[measured] B12C2Si (rhombohedral, hexagonal axes): unit cell = a = 5.65 Å, c = 12.35 Å
[measured] Ni10P3Sn (T1, Ni10P3Sn type): unit cell = c = 9.622 Å
[measured] CoAsS (P213, cobaltite): unit cell = a = 5.61 Å
[measured] Ge8Sb2Te11 (trigonal): unit cell = a = 4.191 Å, c = 38.24 Å
[measured] DyGaO3 (orthorhombic): unit cell = a = 5.282 Å, b = 5.534 Å, c = 7.556 Å
[measured] C60 (powder, fcc polymerized (pC60), quenched from 5 GPa and 300-400 C, measured at ambient pressure): unit cell = a = 13.6 Å
[measured] GeMg2 (cubic): unit cell = a = 6.391 Å
[measured] Li (Fm-3m, β, fcc, low-temperature form): unit cell = a = 4.379 Å
[measured] KAg(CN)2 (P-31c): unit cell = a = 7.384 Å, c = 17.55 Å
[measured] MoB2 (P6/mmm, C32): unit cell = a = 3.04 Å, c = 3.07 Å
[measured] Hg2P2Se6 (monoclinic): unit cell = a = 6.545 Å
[measured] CoB (FeB type): unit cell = a = 5.254 Å, b = 3.043 Å, c = 3.956 Å
[measured] Nb0.831Sn0.169 (Pm-3n, powder, A15, annealed at 700 C and quenched): unit cell = a = 5.281 Å
[measured] NaSn5Pb13BiTe20 (polycrystal, cubic): unit cell = a = 6.436 Å
[measured] Bi3.5Pr0.5Ti3O12 (powder, orthorhombic): unit cell = a = 5.416 Å, b = 5.421 Å, c = 32.81 Å
[measured] FeS2 (marcasite): unit cell = a = 3.37 Å, b = 4.44 Å, c = 5.39 Å
[measured] NbN (Fm-3m, NaCl type): unit cell = a = 4.392 Å
[measured] CaAl2Si2O8(H2O)4 (gismondine): unit cell = a = 10.027 Å
[measured] FeGe (monoclinic (CoGe type)): unit cell = a = 11.838 Å, b = 3.937 Å, c = 4.934 Å
[measured] ZnSb2O6 (P42/mnm, ordoñezite): unit cell = a = 4.67 Å, c = 9.24 Å
[measured] Ga2Ni3 (P63/mmc, Ni2In type, high-temperature γ form): unit cell = a = 4 Å, c = 4.983 Å
[measured] GaPr (CrB type): unit cell = a = 4.432 Å, b = 11.301 Å, c = 4.194 Å
[measured] CsClO4 (cubic, H0_5 type, 513 K): unit cell = a = 7.99 Å
[measured] SnNCa3 (Pm-3m, cubic antiperovskite): unit cell = a = 4.946 Å
[measured] Cs2CuCl4 (orthorhombic, 20 K): unit cell = a = 9.675 Å, b = 7.496 Å, c = 12.264 Å
[measured] Na0.12K0.70Mg1.87Ca0.41Sr0.05Fe0.21Al5.65Si30.22O72(H2O)21.28 (ferrierite, natural sample, analysed composition): unit cell = a = 19.187 Å, b = 14.161 Å, c = 7.498 Å
[measured] LaNi5 (polycrystal): unit cell = a = 5.017 Å, c = 3.986 Å
[measured] KNa22(SO4)9(CO3)2Cl (P63/m): unit cell = a = 10.5 Å, c = 21.23 Å
[measured] ThRu3Si2 (hexagonal LaRu3Si2 type): unit cell = a = 5.608 Å, c = 7.201 Å
[measured] In0.5Mo6Se6 (M2Mo6X6 type, hexagonal): unit cell = a = 8.466 Å, c = 4.495 Å
[measured] AgPb4Sb4S10 (zoubekite): unit cell = a = 18.698 Å, b = 6.492 Å, c = 4.577 Å
[measured] Rb6P6O18(H2O)6: unit cell = a = 9.662 Å, b = 9.64 Å, c = 8.704 Å